Experiments find that SrV0.97Nb0.03O3 (oxygen-nonstoichiometric (3-delta), in 10% H2-N2, 373 to 773 K) has a linear thermal expansion coefficient of 14.8 10⁻⁶/K. Experiment gives Hg (solid, along a, 100 K) a linear thermal expansion coefficient of 33.8 10⁻⁶/K. Experiments find that Al2O3 (ruby, Cr-doped (ruby), along c) has a linear thermal expansion coefficient of 6.7 10⁻⁶/K. Experiment gives Eu2O3 (monoclinic, 300 to 1000 K) a linear thermal expansion coefficient of 9.2 10⁻⁶/K. Experiments find that Al2SiO5 (kyanite, mean from 25 C to 600 or 800 C (source inconsistent), along c) has a linear thermal expansion coefficient of 10.61 10⁻⁶/K. Experiments find that Si3N4 (ceramic, substrate ceramic) has a linear thermal expansion coefficient of 3 10⁻⁶/K. Experiment gives Tl (P63/mmc, polycrystal, hcp, 293 K) a linear thermal expansion coefficient of 29.9 10⁻⁶/K. Experiment gives Al2O3 (sapphire, 293 to 723 K) a linear thermal expansion coefficient of 7.6 10⁻⁶/K. Experiment gives ZnO (P63mc, wurtzite, along a, 1073 K) a linear thermal expansion coefficient of 8.25 10⁻⁶/K. Experiment gives Be (P63/mmc) a linear thermal expansion coefficient of 11.4 10⁻⁶/K. Experiment gives H2O (hexagonal ice, 200 K) a linear thermal expansion coefficient of 35 10⁻⁶/K. Experiment gives CaF2 (approximate design value) a linear thermal expansion coefficient of 24 10⁻⁶/K. Experiments find that MgF2 (P42/mnm, rutile, single value for anisotropic crystal) has a linear thermal expansion coefficient of 11 10⁻⁶/K. Experiments find that Al2O3 (corundum, along c, 298 K) has a linear thermal expansion coefficient of 5.8 10⁻⁶/K. Experiments find that Te (P3121, α (trigonal), along a, 298 to 701 K) has a linear thermal expansion coefficient of 32 10⁻⁶/K. Experiment gives Mg (polycrystal, sintered and hot-extruded, 98.5% purity) a linear thermal expansion coefficient of 28.6 10⁻⁶/K.